By experiment, one obtains for NbSi2 (bulk cast sputtering target) a resistivity of 50.4 μΩ cm.
By experiment, one obtains for Zn (ideal part, residual resistivity excluded; mean over directions, 273 K) a resistivity of 5.45 μΩ cm.
By experiment, one obtains for Ni (fcc, commercial purity, 298 K) a resistivity of 7.8 μΩ cm.
Measurements on Pr (dhcp, 298 K) yield a resistivity of 68 μΩ cm.
Measurements on Zn (heading says room temperature, text says near 0 C, in the basal plane) yield a resistivity of 5.8 μΩ cm.
By experiment, one obtains for Cd (hexagonal, in the basal plane, 273 K) a resistivity of 6.26 μΩ cm.
Measurements on Mo (295 K) yield a resistivity of 5.39 μΩ cm.
Measurements on Mo (800 K) yield a resistivity of 18.4 μΩ cm.
By experiment, one obtains for Mo (electrical conductivity, 300 K) a resistivity of 5.26 μΩ cm.
By experiment, one obtains for Cu (conductivity, electrolytic, drawn and annealed in hydrogen, 195 K) a resistivity of 1.024 μΩ cm.
Measurements on Zn (along c, 293 K) yield a resistivity of 6.23 μΩ cm.
Measurements on Be (ideal, residual resistivity subtracted, 80 K) yield a resistivity of 0.0389 μΩ cm.
By experiment, one obtains for Cu0.990Zn0.010 (polycrystal, 350 K) a resistivity of 2.36 μΩ cm.
By experiment, one obtains for Co0.76Ni0.24 (electrodeposited) a resistivity of 11.6 μΩ cm.
By experiment, one obtains for U (polycrystal, α, 99.79% pure, rolled strip annealed 8 h at 600 °C, 273 K) a resistivity of 27.2 μΩ cm.
Measurements on Y (P63/mmc, hcp, 298 K) yield a resistivity of 55.6 μΩ cm.
Measurements on Sb (trigonal, in the basal plane, 273 K) yield a resistivity of 38.6 μΩ cm.
Measurements on SN ((SN)x polymer crystal, conductivity, along parallel to chains, 300 K) yield a resistivity of 1000 μΩ cm.
By experiment, one obtains for As (polycrystal, α (metallic, rhombohedral), 293 K) a resistivity of 33.3 μΩ cm.
By experiment, one obtains for TaC (Fm-3m, B1) a resistivity of 25 μΩ cm.
By experiment, one obtains for Mn (Fm-3m, γ, fcc) a resistivity of 40 μΩ cm.
Measurements on Fe0.764Al0.236 (13 wt% Al) yield a resistivity of 90 μΩ cm.
Measurements on Rh (298 K) yield a resistivity of 4.76 μΩ cm.
By experiment, one obtains for Fe52Ni48 a resistivity of 45 μΩ cm.